Researchers measured LiNbO3 and found that its electron mobility is 0.1 cm²/(V s).
When ZnO (film, 6.2e+17 carriers per cm³, n-type, epitaxial, grown Zn-rich, Hall, 298 K) is measured, the electron mobility is 110 cm²/(V s).
Researchers measured Sn (α, purest material, drift, 300 K) and found that its electron mobility is 1400 cm²/(V s).
Researchers measured Ba0.96La0.04SnO3 (perovskite, n-type, 4% La-doped) and found that its electron mobility is 300 cm²/(V s).
Researchers measured TiO2 (approximate, 298 K) and found that its electron mobility is 0.2 cm²/(V s).
When Bi12SiO20 (298 K) is measured, the electron mobility is 0.03 cm²/(V s).
When BaTiO3 (La-doped) is measured, the electron mobility is 0.5 cm²/(V s).
When Mg2Sn (298 K) is measured, the electron mobility is 300 cm²/(V s).